Reported measurements

KBrO3 (3d, for Br) by measurement -> core-level binding energy 75.9 eV
SiO2 (amorphous, film, Si 2p, one of three resolved bulk components, middle, for Si) by measurement -> core-level binding energy 102.5 eV
Ni(OH)2 (α, 2p3/2, for Ni) by measurement -> core-level binding energy 855.5 eV
SiC (P63mc, 6H, Si 2p3/2, Pd-covered substrate, for Si) by measurement -> core-level binding energy 100.8 eV
Li2SiO3 (1s, crystalline, for Li) by measurement -> core-level binding energy 55.2 eV
Cr2O3 (powder, 2p3/2, C 1s at 285 eV, for Cr) by measurement -> core-level binding energy 577.1 eV
La (5s, for La) by measurement -> core-level binding energy 34.3 eV
Na (2p3/2, for Na) by measurement -> core-level binding energy 30.81 eV
PrOCl (O 1s main peak, before sputtering, C 1s at 284.6 eV, for O) by measurement -> core-level binding energy 529 eV
W (5s, for W) by measurement -> core-level binding energy 75.5 eV
CuI (film, 2p3/2, for Cu) by measurement -> core-level binding energy 932.8 eV
Pd (3d5/2, for Pd) by measurement -> core-level binding energy 335.1 eV